Measured properties

Q: What unit cell has been measured for MgNi2Sn (cubic, CaF2-related)?
A: a = 6.05 Å.

Task: give the experimental result for GdNi (FeB type).
Answer: unit cell a = 5.428 Å, b = 4.353 Å, c = 6.931 Å

Task: give the experimental result for ZrSiO4 (I41/amd, zircon).
Answer: unit cell a = 6.62 Å, c = 6.02 Å

Q: What unit cell has been measured for GdB4 (P4/mbm, UB4 type)?
A: a = 7.145 Å, c = 4.05 Å.

Task: give the experimental result for Sm2Fe16.5Ti0.5N2.7 (powder, nitrided 1 h at 500 C, nominal composition).
Answer: unit cell a = 8.769 Å, c = 12.724 Å

Q: What unit cell has been measured for TiGe (orthorhombic)?
A: a = 3.8 Å, b = 5.22 Å, c = 6.82 Å.

Q: What unit cell has been measured for CuAl2 (I4/mcm, C16)?
A: a = 6.064 Å, c = 4.874 Å.

Task: give the experimental result for SF6 (I-43m, cubic).
Answer: unit cell a = 5.915 Å

Q: What unit cell has been measured for SmCl(OH)2 (c-axis unique setting, gamma 112 deg)?
A: a = 6.18 Å, b = 6.75 Å, c = 3.82 Å.

Task: give the experimental result for Cu(NH3)4SO4(H2O).
Answer: unit cell a = 7.08 Å, b = 12.02 Å, c = 10.66 Å

Task: give the experimental result for NiTiO3 (E2_2 type (ilmenite)).
Answer: unit cell a = 5.05 Å, c = 13.85 Å

Task: give the experimental result for BiMnO3 (powder, distorted perovskite, pseudotriclinic perovskite subcell, Z = 1, high-pressure synthesised, 300 K).
Answer: unit cell b = 3.98 Å

Task: give the experimental result for Na21Mg(SO4)10Cl3 (I4132, d'ansite).
Answer: unit cell a = 15.95 Å

Task: give the experimental result for Ag3SbS3 (R3c, 298 K).
Answer: unit cell a = 11.058 Å, c = 8.698 Å

Q: What unit cell has been measured for TlBa2Ca2Cu3O9 (ceramic, Tl-1223)?
A: a = 3.824 Å.

Q: What unit cell has been measured for Ho(OH)3 (P63/m)?
A: a = 6.266 Å, c = 3.553 Å.